Measured properties

When Ga0.47In0.53As (GaAs-like mode, epitaxial layer) is measured, the zone-centre LO phonon is 272 cm⁻¹.

Researchers measured GaN (P63mc, wurtzite, A1) and found that its zone-centre LO phonon is 737 cm⁻¹.

Researchers measured InN (P63mc, wurtzite, A1, 488 nm excitation, 300 K) and found that its zone-centre LO phonon is 583 cm⁻¹.

Researchers measured SiC (P63mc, wurtzite, A1 (E parallel to c)) and found that its zone-centre LO phonon is 962 cm⁻¹.

Researchers measured ZnS (P63mc, wurtzite, A1) and found that its zone-centre LO phonon is 350 cm⁻¹.

Researchers measured NH4Cl (P-43m, low-temperature ordered cubic (CsCl-type), translational F2 mode, low-temperature phase) and found that its zone-centre LO phonon is 275 cm⁻¹.

When ZnS (F-43m, zincblende, 300 K) is measured, the zone-centre LO phonon is 349 cm⁻¹.

When CdS (P63mc, wurtzite, E1, in the basal plane, 290 K) is measured, the zone-centre LO phonon is 302 cm⁻¹.